Reported measurements

composition & method & magnetic order \\
\hline
NpRh2Sn (Pnma, polycrystal, Fe3C type) & experiment & antiferromagnetic \\
Fe2O3 (α, with weak parasitic ferromagnetism) & experiment & antiferromagnetic \\
(Nd0.5Dy0.5)2Fe14B & experiment & ferrimagnetic \\
TbOs2 (P63/mmc, C14 Laves) & experiment & ferromagnetic \\
Ni3Pt (Pm-3m, Cu3Au type (L1_2)) & experiment & ferromagnetic \\
Fe2O3 (α, canted when spins lie in c plane) & experiment & antiferromagnetic \\
CeRh0.25Pd0.75Sn (P-62m, polycrystal, ZrNiAl type) & experiment & antiferromagnetic \\
NiS (α, bulk) & experiment & antiferromagnetic \\
Y3Fe4AlO12 & experiment & ferrimagnetic \\
Mn2Sn & experiment & ferrimagnetic \\
Ba3Cu2Fe24O41 (Z-type hexaferrite) & experiment & ferrimagnetic \\
ErSb (1.5 K) & experiment & antiferromagnetic \\